Experimental results

formula, source, core-level binding energy [eV]
"C (1s, for C)", measured, 284.2
"Ag (3d5/2, spectrometer calibration reference, for Ag)", measured, 368.3
"AlN (film, N 1s, Al-N component, for N)", measured, 396.7
"Cu2ZnSnS4 (film, 3d3/2; grown by SILAR, for Sn)", measured, 495.21
"MoO3 (Mo 4p, for Mo)", measured, 38
"Tb (3d5/2, for Tb)", measured, 1239.1
"C (diamond, C 1s, for C)", measured, 286.1
"Dy2O3 (3d5/2, relative to vacuum level, for Dy)", measured, 1303.6
"ZrO2 (1s, referenced to adventitious C 1s at 284.9 eV, for O)", measured, 529.9
"Li3PO4 (powder, β, 1s, C 1s at 284.7 eV, for O)", measured, 531
"C3N4 (powder, graphitic, 1s, C=N-C nitrogen, for N)", measured, 398.5
"K2Pt(CN)4Br0.30(H2O)3.2 (4f7/2, Pt2+ component, for Pt, 153 K)", measured, 72.73
"CdO (4p, for Cd)", measured, 68
"KCl (2p1/2, for K)", measured, 295.8
"SiO2 (α-quartz, 2p, for Si)", measured, 103.65
"Ge (3s, for Ge)", measured, 181
"Ga2O3 (Ga 3d, for Ga)", measured, 20.4
"Ir (5s, for Ir)", measured, 96
"Ca2GaTaO6 (powder, 3d5/2, 0.03 Sm3+ dopant, C 1s at 284.6 eV, for Sm)", measured, 1083.4
"K4Mo(NO)(CN)5 (N 1s, CN group, for N)", measured, 398.8
"Zn0.9Co0.1O (film, Co 2p1/2, nominal composition, sputtered at 60 W, C 1s at 285 eV, for Co)", measured, 797.37
"Sn (3d5/2, for Sn)", measured, 484.8
"Sb2O5 (3d5/2, for Sb)", measured, 531
"Au (4f7/2, metallic state, for Au)", measured, 84